Experimental results

Ho (standard sublimation enthalpy at 298 K, derived from high-temperature vapour data, 298 K) | measured | cohesive energy 69.5 kcal/mol
Y (heat of atomization, 300 K) | measured | cohesive energy 98 kcal/mol
CdS | measured | cohesive energy 132 kcal/mol
Cu (heat of sublimation at melting point) | measured | cohesive energy 78.7 kcal/mol
CdS | measured | cohesive energy 131.6 kcal/mol
Au (sublimation enthalpy at 298 K, 298 K) | measured | cohesive energy 88.3 kcal/mol
Na | measured | cohesive energy 25.9 kcal/mol
In (sublimation energy, 0 K) | measured | cohesive energy 57 kcal/mol
As (standard heat of formation of monatomic gas, 298 K) | measured | cohesive energy 72.3 kcal/mol
Mg (heat of formation of gaseous atoms) | measured | cohesive energy 35 kcal/mol
Ba (heat of formation of gaseous atoms) | measured | cohesive energy 42 kcal/mol
Ge (298 K) | measured | cohesive energy 85 kcal/mol
Sb | measured | cohesive energy 60.8 kcal/mol
Ca (α, sublimation enthalpy at 298 K, 298 K) | measured | cohesive energy 42.6 kcal/mol
Na (latent heat of vaporization) | measured | cohesive energy 26.2 kcal/mol
ZnSe (atomization energy per formula unit) | measured | cohesive energy 119.2 kcal/mol
Fe (heat of sublimation at 25 C, 298 K) | measured | cohesive energy 100 kcal/mol
Fe (α, heat of sublimation) | measured | cohesive energy 96 kcal/mol
Li (bcc, enthalpy of atomization at 298 K, 298 K) | measured | cohesive energy 38.6 kcal/mol
Si (heat of sublimation) | measured | cohesive energy 108.4 kcal/mol
Sr (heat of atomisation) | measured | cohesive energy 39.1 kcal/mol
Ar (Fm-3m, fcc, 0 K) | measured | cohesive energy 1.846 kcal/mol
Ba (enthalpy of atomisation at 298 K, not 0 K, 298 K) | measured | cohesive energy 41.96 kcal/mol
Bi (atomisation enthalpy at 300 K, 300 K) | measured | cohesive energy 50 kcal/mol
Eu (Im-3m, bcc, heat of sublimation at 25 C, 298 K) | measured | cohesive energy 42.5 kcal/mol
Nb (Im-3m, bcc, heat of sublimation) | measured | cohesive energy 170.9 kcal/mol
Ir (enthalpy of atomization at 300 K, 300 K) | measured | cohesive energy 159 kcal/mol
Y | measured | cohesive energy 101.5 kcal/mol
Sm (sublimation enthalpy at 0 K, 0 K) | measured | cohesive energy 50 kcal/mol
Cu (enthalpy of atomisation at 298 K, 298.15 K) | measured | cohesive energy 80.6 kcal/mol
Au (enthalpy of atomization at 300 K, 300 K) | measured | cohesive energy 88 kcal/mol
Si (enthalpy of formation of gaseous atoms, 298 K) | measured | cohesive energy 108.9 kcal/mol